Reported measurements

Q: What Curie temperature has been measured for Co72B16C12 (amorphous)?
A: 665 K.

Q: What Curie temperature has been measured for GdCl3?
A: 2 K.

Task: give the experimental result for La0.8Na0.2MnO3 (polycrystal, rhombohedral, at 1 kOe).
Answer: Curie temperature 320 K

Q: What Curie temperature has been measured for Fe1.5Ge?
A: 444 K.

Q: What Curie temperature has been measured for Co54Ni21Si15B10 (amorphous, melt-spun ribbon, nominal composition)?
A: 414 K.

Task: give the experimental result for Ni3Ga (fcc, ordered, doped with 0.1 at.% Fe).
Answer: Curie temperature 28 K

Task: give the experimental result for La1.2Sr1.8Mn2O7 (approximate, coincides with metal-insulator transition).
Answer: Curie temperature 120 K

Task: give the experimental result for Mn50Ni40In10 (Fm-3m, polycrystal, L2_1 austenite, austenite phase, melt-spun ribbon, nominal composition).
Answer: Curie temperature 335 K

Q: What Curie temperature has been measured for (Rh0.2Pd0.8)0.99Fe0.01 (Fm-3m, fcc)?
A: 11 K.

Q: What Curie temperature has been measured for Y2Co17?
A: 1180 K.

Q: What Curie temperature has been measured for MnBi (hexagonal)?
A: 630 K.

Q: What Curie temperature has been measured for Y3Cr0.25Fe4.75O12 (garnet)?
A: 515 K.

Q: What Curie temperature has been measured for Ga0.99Mn0.01As (film, annealed epitaxial film, 70-200 nm thick)?
A: 41 K.

Task: give the experimental result for Fe7S8 (pyrrhotite).
Answer: Curie temperature 578 K

Q: What Curie temperature has been measured for Sr2CrWO6?
A: 458 K.

Q: What Curie temperature has been measured for Fe93Zr7 (amorphous, approximate)?
A: 180 K.

Task: give the experimental result for Dy (spiral antiferromagnetic to ferromagnetic, first order).
Answer: Curie temperature 90 K

Q: What Curie temperature has been measured for MnCr2S2.5Se1.5 (Fd-3m, spinel)?
A: 59 K.

Task: give the experimental result for CuCr2Se4.
Answer: Curie temperature 432 K

Q: What Curie temperature has been measured for Pr0.5Eu0.1Sr0.4MnO3?
A: 270 K.

Task: give the experimental result for La0.67Pb0.33Mn0.85Co0.15O3.
Answer: Curie temperature 297 K

Task: give the experimental result for CrBr3.
Answer: Curie temperature 33 K

Task: give the experimental result for Er0.9Tb0.1 (on warming, approximate, conical ferromagnetic structure).
Answer: Curie temperature 40 K

Task: give the experimental result for Gd0.42Fe0.58 (film, approximate, 30 nm film on Ni0.47Co0.53O).
Answer: Curie temperature 480 K

Q: What Curie temperature has been measured for Tb0.2Gd0.8Al2 (in a field of 19 kOe)?
A: 168 K.

Q: What Curie temperature has been measured for La0.65Ca0.3Na0.05MnO3 (Pnma, polycrystal, orthorhombic perovskite, in 50 mT)?
A: 295 K.

Q: What Curie temperature has been measured for PbFe12O19 (P63/mmc, M-type hexagonal)?
A: 718 K.

Task: give the experimental result for Ni (cubic).
Answer: Curie temperature 628 K

Task: give the experimental result for Ga0.92Fe1.08O3.
Answer: Curie temperature 266 K

Q: What Curie temperature has been measured for Ni0.912Si0.086Mg0.002 (approximate; composition converted from nominal weight percent)?
A: 290 K.

Task: give the experimental result for TbTiFe11.
Answer: Curie temperature 556 K

Q: What Curie temperature has been measured for Ho (conical ferromagnetic to helical transition)?
A: 19 K.